formula	piezoelectric coefficient d24 (measured) [pC/N]
Pb(Mg0.24Nb0.48Ti0.28)O3 (perovskite, [001]-poled, polydomain, 4mm macroscopic symmetry, 298 K)	122
KB5O8(H2O)4	9.5
Ba2NaNb5O15 (296 K)	52
Ba2NaNb5O15	52
LiH3(SeO3)2 (298 K)	-12.8